{"formula": "Na2SO4(H2O)10", "source": "experimental", "density [g/cm³]": 1.4697}
{"formula": "CaU6O19(H2O)11 (becquerelite)", "source": "experimental", "density [g/cm³]": 5.1}
{"formula": "Zn2(MoO4)SeO3 (monoclinic)", "source": "experimental", "density [g/cm³]": 4.545}
{"formula": "S (beta, 293 K)", "source": "experimental", "density [g/cm³]": 1.96}
{"formula": "MgCe2(CO3)4 (P21/c, sahamalite)", "source": "experimental", "density [g/cm³]": 4.3}
{"formula": "AgBiSe2 (300 K)", "source": "experimental", "density [g/cm³]": 7.95}
{"formula": "PbO (Pca21, massicot, orthorhombic)", "source": "experimental", "density [g/cm³]": 9.6}
{"formula": "NaClO2", "source": "experimental", "density [g/cm³]": 2.5}
{"formula": "Cu2FeSnS4 (stannite, average specific gravity of natural samples)", "source": "experimental", "density [g/cm³]": 4.4}
{"formula": "Y2(SO4)3(H2O)8 (specific gravity)", "source": "experimental", "density [g/cm³]": 2.558}
{"formula": "ZnO", "source": "experimental", "density [g/cm³]": 5.642}
{"formula": "K0.70Sn2.70Bi11.30Se20 (calculated from X-ray cell)", "source": "experimental", "density [g/cm³]": 7.013}
{"formula": "BaO2(H2O2) (monoclinic)", "source": "experimental", "density [g/cm³]": 4.04}
{"formula": "CuAlO2 (rhombohedral)", "source": "experimental", "density [g/cm³]": 5.104}
{"formula": "KGaSnS4 (cubic, calculated from X-ray cell)", "source": "experimental", "density [g/cm³]": 3.19}
{"formula": "Ag (1173 K)", "source": "experimental", "density [g/cm³]": 9.97}
{"formula": "ZrC (cubic)", "source": "experimental", "density [g/cm³]": 6.8}
{"formula": "BaFe8Al4O19 (powder, M-type hexaferrite)", "source": "experimental", "density [g/cm³]": 4.94}
{"formula": "Mg2TiO4 (tetragonal)", "source": "experimental", "density [g/cm³]": 3.52}
{"formula": "Pb3In6.67S13 (monoclinic, calculated from X-ray cell)", "source": "experimental", "density [g/cm³]": 5.9}
{"formula": "VAl10", "source": "experimental", "density [g/cm³]": 2.79}
{"formula": "ThS (cubic, 293 K)", "source": "experimental", "density [g/cm³]": 9.5}
{"formula": "LaAl3(AsO4)2(OH)6 (arsenoflorencite-(La), trigonal, directly measured)", "source": "experimental", "density [g/cm³]": 4.15}
{"formula": "Pb5Fe2(VO4)2O4 (P21/m, heyite, from X-ray cell)", "source": "experimental", "density [g/cm³]": 6.284}
{"formula": "CoSiF6(H2O)6 (298 K)", "source": "experimental", "density [g/cm³]": 2.087}
{"formula": "BaCl2(H2O)2 (P21/c, monoclinic)", "source": "experimental", "density [g/cm³]": 3.097}
{"formula": "Cu3(CO3)2(OH)2 (azurite)", "source": "experimental", "density [g/cm³]": 3.83}
{"formula": "Ca2Sb2S5 (P21/c, X-ray density)", "source": "experimental", "density [g/cm³]": 3.52}
{"formula": "Na2SiO3 (298 K)", "source": "experimental", "density [g/cm³]": 2.61}
{"formula": "Mo (cubic, 273 K)", "source": "experimental", "density [g/cm³]": 10.228}
{"formula": "Mg2SiO4 (Pnma, forsterite (olivine), 298 K)", "source": "experimental", "density [g/cm³]": 3.221}
{"formula": "CuI (cubic)", "source": "experimental", "density [g/cm³]": 5.62}